Reported measurements

Researchers measured MnSO4(H2O)1 (α, 298 K) and found that its formation enthalpy is -329 kcal/mol.
When FeSi (listed as formation energy, 298 K) is measured, the formation enthalpy is -19 kcal/mol.
When Fe3C (298 K) is measured, the formation enthalpy is 5 kcal/mol.
When LiCl(H2O)3 (298 K) is measured, the formation enthalpy is -313 kcal/mol.